- HoCo1.96B2: Néel temperature (measured) 8.5 K
- TmVO3: Néel temperature (measured) 106 K